The forbidden gap of CeFeGe3 is 0 eV, as it is metallic. Ce3In is a metal ($E_g$ = 0 eV).